Reported measurements

Experiments find that Mg has a Vickers hardness of 38 kgf/mm².

Experiments find that Ag3SbS3 (pyrargyrite, natural mineral, 100 g load, perpendicular to cleavage) has a Vickers hardness of 71 kgf/mm².

Experiment gives Ni (film, electrodeposited at 4 A/dm2, no CNT) a Vickers hardness of 320 kgf/mm².

Experiments find that Mo2C (β, HV 0.05 microhardness) has a Vickers hardness of 1500 kgf/mm².

Experiments find that Mo0.9929Pt0.0071 (186 K) has a Vickers hardness of 330 kgf/mm².

Experiment gives Al (microhardness, pure metal reference) a Vickers hardness of 23 kgf/mm².

Experiments find that TaC (Fm-3m, NaCl type) has a Vickers hardness of 1599 kgf/mm².

Experiment gives Al0.25CoCrFeNi (polycrystal, fcc, homogenised, untreated surface) a Vickers hardness of 188 kgf/mm².

Experiment gives PbS (galena, mean for natural mineral, range 56-116) a Vickers hardness of 79 kgf/mm².

Experiments find that Ni0.795Fe0.18Mo0.025 has a Vickers hardness of 120 kgf/mm².

Experiment gives Ta0.958Mo0.042 (polycrystal, powder metallurgy wire, annealed at 2600 C) a Vickers hardness of 140 kgf/mm².

Experiment gives V (polycrystal, 99.8% pure, interstitial impurities, recrystallized) a Vickers hardness of 80 kgf/mm².